Q: What diffusion prefactor D0 has been measured for Zr (polycrystal, chemical diffusion, 0-4 at.% Ti, for Ti, 1700 to 1953 K)?
A: 2.69 cm²/s.

Task: give the experimental result for Si (intrinsic, neutral-vacancy component, for B).
Answer: diffusion prefactor D0 0.091 cm²/s

Task: give the experimental result for Si (low doping concentration, for As).
Answer: diffusion prefactor D0 8.85 cm²/s

Task: give the experimental result for Ni (low-temperature regime, from jump frequencies in dilute Ni alloys, for H, 120 to 155 K).
Answer: diffusion prefactor D0 0.00011 cm²/s

Task: give the experimental result for Th0.94U0.06O2 (99.5% dense, high irradiation dose, trapping affected, for Cs, 1473 to 1773 K).
Answer: diffusion prefactor D0 4460 cm²/s

Task: give the experimental result for Co (fcc, for Ni).
Answer: diffusion prefactor D0 0.43 cm²/s

Task: give the experimental result for Th (beta, for O, 1713 to 1973 K).
Answer: diffusion prefactor D0 0.0013 cm²/s

Q: What diffusion prefactor D0 has been measured for Mo (Im-3m, polycrystal, bcc, for Mo, 2123 to 2623 K)?
A: 0.5 cm²/s.

Q: What diffusion prefactor D0 has been measured for Cu (for Bi, 1074 to 1348 K)?
A: 0.766 cm²/s.

Q: What diffusion prefactor D0 has been measured for ZnTe (in Te vapour, for Te, 1053 to 1223 K)?
A: 19000 cm²/s.

Task: give the experimental result for Zn0.9943Ag0.0057 (for Zn, in the basal plane, 593 to 688 K).
Answer: diffusion prefactor D0 0.22 cm²/s

Task: give the experimental result for W (for C, 2073 to 3073 K).
Answer: diffusion prefactor D0 0.0092 cm²/s

Q: What diffusion prefactor D0 has been measured for Fe0.9956Ni0.0044 (14C tracer, for C, 773 to 1073 K)?
A: 0.2 cm²/s.

Q: What diffusion prefactor D0 has been measured for ZrSiO4 (I41/amd, zircon, natural zircon, intermediate radiation damage, mean of 11 specimens, for He)?
A: 0.172 cm²/s.

Task: give the experimental result for KF (Fm-3m, NaCl structure, for K, 853 to 1113 K).
Answer: diffusion prefactor D0 2 cm²/s

Task: give the experimental result for Ti (P63/mmc, α (hcp), for C).
Answer: diffusion prefactor D0 5.06 cm²/s

Task: give the experimental result for GaAs (for Zn, 923 to 1073 K).
Answer: diffusion prefactor D0 4.6 cm²/s

Q: What diffusion prefactor D0 has been measured for Nb (low hydrogen concentration, for T, 223 to 303 K)?
A: 0.00045 cm²/s.

Task: give the experimental result for ZnS (0.5 atm sulfur vapor; initially wurtzite crystal, preannealed in Zn vapor, probably transformed to zincblende, for S, 973 to 1164 K).
Answer: diffusion prefactor D0 700000 cm²/s

Task: give the experimental result for Si (neutral-vacancy component, for B).
Answer: diffusion prefactor D0 0.037 cm²/s

Q: What diffusion prefactor D0 has been measured for Fe (α, for H, 473 to 1047 K)?
A: 0.00093 cm²/s.

Task: give the experimental result for KBr (thermal anneal, no irradiation, for Mg, 673 to 883 K).
Answer: diffusion prefactor D0 4.18e-06 cm²/s

Q: What diffusion prefactor D0 has been measured for TiAl (P4/mmm, L1_0, for Co)?
A: 11 cm²/s.

Task: give the experimental result for Fe (self-diffusion, for Fe, 1033 to 1184 K).
Answer: diffusion prefactor D0 6.91 cm²/s